Values from experiment

composition, source, melting point [°C]
Ti2Cu, lab-measured, 990
"MgFe2O4 (Fd-3m, spinel)", lab-measured, 1760
"ScBr3 (R-3, FeCl3 type)", lab-measured, 969
Zn (nominally 100 wt% Zn solder), lab-measured, 418